Experimental results

formula	Young's modulus (measured) [GPa]
Al (fcc, 99.996% purity)	70.6
AlN (ceramic, typical polycrystalline ceramic, density 3.23 g/cm3)	315
Te (A8)	41.2
Re (P63/mmc, hcp, 293 K)	460.6
Cu (473 K)	104
Fe (whisker, 2-10 micron)	200
Cd (polycrystal, 298 K)	62
Si (5 um thick SOI layer, along [100])	120
Sn (polycrystal, tetragonal)	54.3
Pd77.5Cu6Si16.5 (amorphous)	90.7
AlB12 (ceramic, hot pressed, 1-2% porosity, minor secondary phases)	393
SiC (R3m, 15R, Lely platelet, nanoindentation, 298 K)	442
As2S3 (amorphous, glass)	15.85
Th	74
Ta (polycrystal, annealed, commercial purity)	186
Ti3Al (polycrystal, powder metallurgy, single-phase, Ti-15.2Al, 873 K)	111.7
WC (P-6m2, hexagonal Bh (WC type))	696
Cu0.706Zn0.294 (70Cu-30Zn brass)	112
Zn (polycrystal, commercial purity, cold rolled, 293 K)	105
Fe3O4 (magnetite)	230.8
Y3Al5O12 (Nd-doped laser crystal)	300
Rh (Fm-3m, fcc, 293 K)	378
Fe3O4	200
Al2O3 (ceramic, highly dense)	380
Al2O3 (ceramic, 99.5% alumina)	372
Al2O3 (ceramic, hot pressed, corrected for limited porosity)	397
Dy (P63/mmc, hcp, 298 K)	61.4
Mo2B5 (293 K)	671.76
SiC (ceramic, 6H, hot-pressed SiC-N grade, minor sintering additives, about 0.6 wt% O, 298 K)	442
Ni (single crystal or bulk)	210
Ti7Zr7Nb5Ta (polycrystal, as-cast, arc-melted)	69
Al2O3 (ceramic, ceramic of density 3.90 g/cm3)	372